Experimental results

MnSi by measurement -> heat of fusion 14 kcal/mol
Na (bcc) by measurement -> heat of fusion 0.63 kcal/mol
N2O5 (solid) by measurement -> heat of fusion 8.3 kcal/mol
Kr (fcc) by measurement -> heat of fusion 0.39 kcal/mol
SiO2 (α) by measurement -> heat of fusion 2 kcal/mol
Mn by measurement -> heat of fusion 2.9 kcal/mol
CsPO3 by measurement -> heat of fusion 2 kcal/mol
MoF6 by measurement -> heat of fusion 0.92 kcal/mol
NH3 (solid) by measurement -> heat of fusion 1.4 kcal/mol
Sm by measurement -> heat of fusion 2.1 kcal/mol
CrO2F2 by measurement -> heat of fusion 5.6 kcal/mol